Laboratory data

As measured, BiPO4 (monazite) is found to have a monoclinic angle β of 103.3 °. Li3Zn2SbO6 (powder) was studied experimentally, and its monoclinic angle β equals 110.49 °. Li2Si was studied experimentally, and its monoclinic angle β equals 113.4 °. K0.3MoO3 (blue bronze) was studied experimentally, and its monoclinic angle β equals 117.66 °. Nd7O6(BO3)(PO4)2 (monoclinic) was studied experimentally, and its monoclinic angle β equals 97.19 °. SrGe2O3S2 (monoclinic) was studied experimentally, and its monoclinic angle β equals 94.71 °. Pb2Nb2Se4O15 (monoclinic) was studied experimentally, and its monoclinic angle β equals 94.503 °. As measured, CsBa2SnS4Cl (α, monoclinic) is found to have a monoclinic angle β of 90.75 °. As measured, Ba(Fe0.5Nb0.5)O3 (ceramic, monoclinic, 298 K) is found to have a monoclinic angle β of 90.12 °. As measured, Mg3Si4O10(OH)2 (talc 2M1) is found to have a monoclinic angle β of 99.5 °. As measured, Sr2DyMoO6 (double perovskite) is found to have a monoclinic angle β of 90.24 °. As measured, Dy2S3 (δ) is found to have a monoclinic angle β of 98.67 °. As measured, Se2Br2 (monoclinic, 253 K) is found to have a monoclinic angle β of 97.14 °. As measured, Pb2O(SeO4) (lanarkite type) is found to have a monoclinic angle β of 115.9 °. PbAs2S4 was studied experimentally, and its monoclinic angle β equals 90 °. Rh(PO3)3 (C form) was studied experimentally, and its monoclinic angle β equals 97.91 °. P (Hittorf's (purple), monoclinic) was studied experimentally, and its monoclinic angle β equals 106.1 °. MoOCl3 (monoclinic) was studied experimentally, and its monoclinic angle β equals 92.9 °. KAlSi3O8 (monoclinic, K-exchanged feldspar, about 98 mol% Or) was studied experimentally, and its monoclinic angle β equals 115.89 °. As measured, CaAlF5 (α, CaCrF5 type) is found to have a monoclinic angle β of 115.3 °. As measured, Cr2P6O18 is found to have a monoclinic angle β of 105.85 °. As measured, Cs2U2O7 (β) is found to have a monoclinic angle β of 113.8 °. Ca2Fe5(Si8O22)(OH)2 (ferrotremolite, tremolite type) was studied experimentally, and its monoclinic angle β equals 104.5 °. As measured, Pb3Sb2S6 (monoclinic) is found to have a monoclinic angle β of 96.19 °.